Dy (α, 298 K) | lab-measured | heat capacity 28.16 J/(mol K)